Reported measurements

Measurements on DyBa2Cu3O7 (approximate, at saturation, for Dy, along c) yield an ordered moment of 7 μB.

By experiment, one obtains for TmVO3 (distorted perovskite, for Tm, 4.2 K) an ordered moment of 3 μB.

By experiment, one obtains for TbTiO3 (powder, canted, 36 deg from [100], for Tb, 10 K) an ordered moment of 8.1 μB.

Measurements on Fe0.66Ni0.34 (disordered invar alloy, for Ni, 77 K) yield an ordered moment of 0.82 μB.

Measurements on CeRu2Al10 (Cmcm, YbFe2Al10 type, antiferromagnetic ordered moment, for Ce) yield an ordered moment of 0.34 μB.

Measurements on Fe0.98Mn0.02 (bcc, dilute Mn impurity in Fe, uncertainty 0.3, for Mn, 298 K) yield an ordered moment of 0.6 μB.

By experiment, one obtains for YBa2Cu3O6 (P4/mmm, Cu2+ site only, for Cu) an ordered moment of 0.6 μB.

By experiment, one obtains for TiFe0.55Co0.45 (average on the (Fe,Co) sublattice, for Fe,Co) an ordered moment of 0.15 μB.

Measurements on Nd0.55Y0.45MnO3 (c component amplitude of incommensurate cycloid, for Mn, along c, 2 K) yield an ordered moment of 1.8 μB.

Measurements on U(Pt0.95Pd0.05)3 (antiferromagnetic order, for U) yield an ordered moment of 0.6 μB.

By experiment, one obtains for MnAu4 (ordered alloy, for Mn) an ordered moment of 4.2 μB.

Measurements on Ca0.85Sr0.15CuO2 (tetragonal, average per Cu, well below Neel temperature, for Cu) yield an ordered moment of 0.51 μB.

By experiment, one obtains for Tb (for Tb, 4.2 K) an ordered moment of 9 μB.

By experiment, one obtains for NdCr2Si2C (P4/mmm, polycrystal, CeMg2Si2 type, refined with moments on Nd only, for Nd, along c) an ordered moment of 3.3 μB.

By experiment, one obtains for PuFe2 (Fd-3m, cubic Laves phase (MgCu2 type), for Pu) an ordered moment of 0.45 μB.

Measurements on LuCrO3 (Pnma, for Cr, 4.2 K) yield an ordered moment of 2.5 μB.

By experiment, one obtains for Mn0.25NbS2 (for Mn, 4.2 K) an ordered moment of 3.4 μB.

Measurements on MnAu (body-centred tetragonal, c/a < 1, for Mn) yield an ordered moment of 4.2 μB.

By experiment, one obtains for MnFe2O4 (Fd-3m, spinel, octahedral B site, for Fe, 300 K) an ordered moment of 3.8 μB.

By experiment, one obtains for LaCrO3 (Pnma, orthorhombic, for Cr) an ordered moment of 2.8 μB.

Measurements on Lu2Fe14B (Fe1 site, for Fe, 77 K) yield an ordered moment of 1.7 μB.

Measurements on LaMnAsO (P4/nmm, ZrCuSiAs type, for Mn) yield an ordered moment of 3.3 μB.

Measurements on FeRh (Pm-3m, CsCl type, ferromagnetic state above the metamagnetic transition, for Rh) yield an ordered moment of 0.9 μB.

Measurements on TmNi2B2C (incommensurate modulated structure, for Tm, along c, 0.05 K) yield an ordered moment of 4.8 μB.